Values from experiment

NaCu2(OH)(H2O)(SO4)2 (natrochalcite) by measurement -> unit cell a = 8.81 Å, b = 6.19 Å, c = 7.51 Å
La2SiO5 (RE2[SiO4]O structure type A) by measurement -> unit cell a = 9.42 Å, c = 7.03 Å
Ti0.95Zr0.05O2 (P42/mnm, ceramic, rutile, 298 K) by measurement -> unit cell a = 4.6 Å, c = 2.97 Å
I (293 K) by measurement -> unit cell a = 4.79 Å, b = 7.27 Å, c = 9.79 Å